## Al2O3 (ceramic, typical value, density 3.75 g/cm3, not fully dense)
Lab-measured results
Poisson's ratio: 0.26

## Co (α (hexagonal))
Lab-measured results
Poisson's ratio: 0.32

## Ni80P20 (amorphous, film, nu31, axis 3 = growth direction, electroless film, 303 K)
Lab-measured results
Poisson's ratio: 0.14

## MgAl2O4 (polycrystal, cubic, isotropic average from single-crystal data, 293 K)
Lab-measured results
Poisson's ratio: 0.27

## Si3N4 (ceramic, pressureless sintered, 298 K)
Lab-measured results
Poisson's ratio: 0.24

## Yb2O3 (293 K)
Lab-measured results
Poisson's ratio: 0.28

## Mg2Al14O23 (Fd-3m, spinel, Hill average from single-crystal constants, 298 K)
Lab-measured results
Poisson's ratio: 0.26

## Er
Lab-measured results
Poisson's ratio: 0.25

## Si3N4 (Fd-3m, γ, 298 K)
Lab-measured results
Poisson's ratio: 0.28

## RbBr (Fm-3m, polycrystal, NaCl structure, Voigt-Reuss-Hill average of single-crystal constants, 298 K)
Lab-measured results
Poisson's ratio: 0.3

## HfNiSn (polycrystal, half-Heusler, hot-pressed)
Lab-measured results
Poisson's ratio: 0.22

## Eu
Lab-measured results
Poisson's ratio: 0.17

## Tl (P63/mmc, α-Tl, hcp)
Lab-measured results
Poisson's ratio: 0.45

## SiC (ceramic)
Lab-measured results
Poisson's ratio: 0.15

## SiO2 (amorphous, synthetic quartz glass)
Lab-measured results
Poisson's ratio: 0.16

## Be
Lab-measured results
Poisson's ratio: 0.08